Values from experiment

Task: give the experimental result for Ta (for N).
Answer: diffusion prefactor D0 0.0056 cm²/s